Values from experiment

composition	refractive index (measured)
Pb2CO3Cl2 (phosgenite, orange light, relative to air, along c)	2.14
CaTiO3 (perovskite, approximate, pure mineral)	2.38
SrTiO3 (at 589 nm, cubic, synthetic)	2.409
Mg6Fe(OH)13CO3(H2O)4 (at 589 nm, brugnatellite, along c)	1.51
GaP (at 413.3 nm)	4.08
Al2O3 (at 2300 nm, sapphire)	1.73
Li2Si2O5 (amorphous, at 589 nm, glass)	1.532
As2O3 (at 671 nm, cubic (arsenolite))	1.748